Measured properties

- Cu (at 650 nm): extinction coefficient (lab-measured) 4.01
- Mo (at 650 nm, 298 K): extinction coefficient (lab-measured) 3.58